Reported measurements

| compound | unit cell, experimental |
|---|---|
| Li3Ni2SbO6 | a = 5.183 Å, b = 8.968 Å, c = 5.158 Å |
| TlFe3(SO4)2(OH)6 (dorallcharite, synthetic) | a = 7.33 Å |
| Cu2BaSnS4 (trigonal) | c = 15.788 Å |
| Na12(AlO2)12(SiO2)12 (Pm-3m, zeolite A, dehydrated) | a = 12.28 Å |
| Sn (Fd-3m, α, gray, diamond cubic, 291 K) | a = 6.47 Å |
| HfSi2 (C49) | a = 3.67 Å, b = 14.56 Å, c = 3.64 Å |
| Pu2Se3 (η, orthorhombic, Sb2S3 type) | a = 4.1 Å, b = 11.1 Å, c = 11.32 Å |
| Cs3Ir(NO2)6 (cubic) | a = 11.17 Å |
| Li2BeF4 (rhombohedral) | c = 8.85 Å |
| MnS (Fm-3m, powder, NaCl type, 301 K) | a = 5.222 Å |
| Mg5Si6 (β″, needle precipitate in Al alloy) | a = 15.16 Å, b = 4.05 Å, c = 6.74 Å |
| Cu(NH3)6Br2 (Fm-3m, K2PtCl6 type) | a = 10.3 Å |
| La (hex, 298 K) | a = 3.77 Å |
| NaF (powder) | a = 4.634 Å |
| Ho2Si2O7 (orthorhombic) | a = 13.7 Å, b = 4.98 Å, c = 8.23 Å |
| Ba0.5Zr2(PO4)3 (NASICON) | a = 8.642 Å, c = 23.98 Å |
| LaPdMg (P-62m, ZrNiAl type) | a = 7.736 Å |
| TaN (Fm-3m, NaCl type) | a = 4.344 Å |
| Eu2O3 (powder, cubic) | a = 10.869 Å |
| V3Sn (cubic) | a = 4.94 Å |
| Rb0.7(C59N)2 (P63/mmc, hexagonal, 298 K) | a = 9.87 Å, c = 16.12 Å |
| Ca2Al(OH)6(HBO3)0.5(H2O)3.1 (R-3c, borate AFm) | a = 5.776 Å, c = 49.55 Å |
| Ca3Fe3.5V1.5O12 (Ia-3d, garnet) | a = 12.465 Å |
| Zr2SnC (P63/mmc) | a = 3.36 Å, c = 14.6 Å |